Reported measurements

Q: What superconducting temperature has been measured for MoC?
A: 9.8 K.

Task: give the experimental result for Tl2Ba2CaCu2O8 (approximate value).
Answer: superconducting temperature 105 K

Q: What superconducting temperature has been measured for Bi2Sr2Ca2Cu3O10 (Bi2223, approximate, varies with oxygen content)?
A: 110 K.

Q: What superconducting temperature has been measured for Mo0.7Pt0.3 (partially ordered phase, highest value)?
A: 7.5 K.